Experimental results

Researchers measured Th and found that its melting point is 2025 K.

When CS2 (tetragonal) is measured, the melting point is 161.3 K.

Researchers measured Ag2Se and found that its melting point is 1153 K.

Researchers measured CuBr2 and found that its melting point is 771.15 K.

When MoS2 (under S2 pressure of 1013.25 hPa) is measured, the melting point is 2023 K.

When BeO (approximate) is measured, the melting point is 2800 K.

Researchers measured Li2Si2O5 (incongruent, within 1 K of liquidus) and found that its melting point is 1306 K.

When Fe2SiO4 (fayalite) is measured, the melting point is 1493 K.

When Cu3Pd is measured, the melting point is 1393 K.

Researchers measured VN and found that its melting point is 2322 K.

Researchers measured Yb (cI) and found that its melting point is 1097 K.

Researchers measured Er2SiO5 and found that its melting point is 2250 K.